Reported measurements

[experimental] Na2O2 (α, 298.15 K): standard entropy = 95 J/(mol K)
[experimental] InBr3 (C2/m, 298 K): standard entropy = 179 J/(mol K)
[experimental] PbSe (recalculated from 473-573 K data, 298.15 K): standard entropy = 109 J/(mol K)
[experimental] CuFeO2 (298 K): standard entropy = 89 J/(mol K)